Values from experiment

Experiment gives Eu (bcc, 298 K) a heat capacity of 27 J/(mol K).

Experiment gives Fe (1858 data) a heat capacity of 27 J/(mol K).

Experiment gives PbCl2 (Pnma, C23, 298.15 K) a heat capacity of 77 J/(mol K).

Experiments find that Gd (298 K) has a heat capacity of 38 J/(mol K).

Experiments find that Mn2TiO4 (300 K) has a heat capacity of 144 J/(mol K).

Experiments find that Fe2SiO4 (298 K) has a heat capacity of 133 J/(mol K).

Experiment gives SrBr2 (298 K) a heat capacity of 75 J/(mol K).

Experiment gives Na2B4O7(H2O)10 (mean over the temperature range, 292 to 323 K) a heat capacity of 615 J/(mol K).

Experiment gives LaF3 a heat capacity of 100 J/(mol K).

Experiments find that P (red, mean over temperature range, 288 to 371 K) has a heat capacity of 22 J/(mol K).

Experiment gives CaBr2 (Pnnm, 298 K) a heat capacity of 75 J/(mol K).

Experiments find that V (Im-3m, bcc, mean over 20-100 C, 293 to 373 K) has a heat capacity of 26 J/(mol K).